Reported measurements

composition	thermal conductivity (measured) [W/(m K)]
Ru (polycrystal, 173.2 K)	123
NiAl (Pm-3m, CsCl type (B2), approximate value)	80
Ta (200 K)	58
Pd (very pure, 83 K)	75
Al2O3 (R-3c, ceramic, corundum, brick, density 3.75 g/cm3, not fully dense, 873 K)	6.5
Mg2Si0.6Ge0.4 (polycrystal, p-type, nanograined, ball-milled and hot-pressed, 298 K)	4.3
C60 (fullerene C60, approximate value, 298 K)	0.4
ZnS (hexagonal, impurities below 5e17 cm-3, 150 K)	70
Mg2Al4Si5O18 (ceramic, cordierite, sample density 2.3 g/cm3, 1073 K)	2.3
SiO2 (quartz, natural mineral, along c, 422 K)	9
BeO (ceramic, 99.5% BeO ceramic, 298 K)	250
V2O5 (673 K)	1.8